[measured] CaMgSiO4 (incongruent): melting point = 1499 °C